Measured properties

| compound | Curie temperature [K], experimental |
|---|---|
| NdNiGe2 (Cmcm, CeNiSi2 type) | 15 |
| SmOs2 | 36 |